Reported measurements

- Cs2ZnCl4: density (measured) 3.329 g/cm³
- Al2SiO4(OH)2 (topaz-OH): density (measured) 3.37 g/cm³